Measured properties

Experiment gives Ni (at 540 nm) a refractive index of 1.85.

Experiments find that MgCO3 (at 589 nm, in the basal plane) has a refractive index of 1.7.

Experiments find that Bi2TeO5 (Aem2, at 589 nm, smirnite, middle principal value) has a refractive index of 2.36.

Experiments find that CsHgCl3 (at 589 nm, orthorhombic, mean index) has a refractive index of 1.791.

Experiments find that KF(H2O)2 (at 589 nm) has a refractive index of 1.352.

Experiments find that SiO2 (at 589 nm, quartz (amethyst), least principal value) has a refractive index of 1.544.

Experiments find that LiNbO3 (at 420 nm, grown from stoichiometric melt, Li/Nb = 1.000, in the basal plane, 293 K) has a refractive index of 2.4089.

Experiment gives CaCO3 (R-3c, at 1541 nm, calcite, in the basal plane, 298 K) a refractive index of 1.6338.

Experiment gives Zn3(PO4)2(H2O)4 (Pnma, at 589 nm, hopeite, Rhodesia, small 2V, middle principal value) a refractive index of 1.582.

Experiment gives LiNbO3 (at 1064 nm, doped with 5% MgO, in the basal plane) a refractive index of 2.234.

Experiment gives YbBO3 (at 589 nm, greatest principal value) a refractive index of 1.822.

Experiment gives Al2O3 (R-3c, at 10000 nm, corundum, absorbing region, 293 K) a refractive index of 0.9.

Experiments find that InAs (at 5000 nm, cubic) has a refractive index of 3.46.

Experiments find that (NH4)2Co(SO4)2(H2O)6 (at 589 nm, least principal value) has a refractive index of 1.4902.

Experiments find that Cu (film, at 1000 nm, evaporated mirror coating) has a refractive index of 0.197.

Experiments find that Tl2Mg(SO4)2(H2O)6 (at 589 nm, middle principal value) has a refractive index of 1.5884.